Measured properties

Experiments find that SiC (298 K) has a Young's modulus of 483 GPa.